Experimental results

FeAl2(SO4)4(H2O)22 (P2/m, halotrichite, measured specific gravity) by measurement -> density 1.89 g/cm³
Na2Ni8(CO3)6(OH)6(H2O)6 (P63, kambaldaite, measured specific gravity) by measurement -> density 3.18 g/cm³